Table 9. Band gap of some solids
Material	Eg (eV)
SrHgSnS₄	2.72
AgInSnSe₄	0.94
Ga₄SnSe₇	2.55
NaSn0.5Mn0.5S2	0.7